Task: give the experimental result for CdSiP2 (I-42d, chalcopyrite, electroreflectance, 300 K).
Answer: smallest direct gap 2.8 eV

Q: What smallest direct gap has been measured for Mn2V2O7 (film, optical, Tauc plot)?
A: 1.8 eV.

Q: What smallest direct gap has been measured for Mo0.5W0.5S2 (A exciton transition energy, exciton binding not added, 300 K)?
A: 1.9 eV.

Task: give the experimental result for Mo0.3W0.7S2 (A exciton transition energy, exciton binding not added, 300 K).
Answer: smallest direct gap 1.9 eV

Q: What smallest direct gap has been measured for Ag3AsS3 (R3c, proustite, E parallel to c, along c, 298 K)?
A: 2.2 eV.

Task: give the experimental result for GaP (E0 transition).
Answer: smallest direct gap 2.8 eV

Task: give the experimental result for AlSb (F-43m, zincblende, optical, 77 K).
Answer: smallest direct gap 2.3 eV

Q: What smallest direct gap has been measured for C (Fd-3m, diamond, at Gamma point)?
A: 7.3 eV.

Q: What smallest direct gap has been measured for BaTiO3 (optical absorption, 298 K)?
A: 3.0 eV.

Task: give the experimental result for Si (at Γ point, 5 K).
Answer: smallest direct gap 3.5 eV

Task: give the experimental result for AlSb.
Answer: smallest direct gap 2.2 eV